compound	hyperfine field (experimental) [kOe]
Er6(Fe0.5Mn0.5)23H21 (average effective field at 166Er, for Er, 4.2 K)	6581